formula	refractive index (measured)
ZnO (zincite)	2
InP (at 310 nm, 245 K)	3.0358
Ge20Se80 (amorphous, at 10200 nm)	2.4022
Fe2(OH)3PO4 (at 589 nm, kraurite, middle principal value)	1.84
PbTe (n_infinity, electronic long-wavelength limit)	5.67
ZrO2 (film, approximate, spray-pyrolysed film, nanocrystals in amorphous matrix)	2.12
MgCl2 (at 589 nm, chloromagnesite, along c)	1.59
Er2Ge2O7 (α)	1.89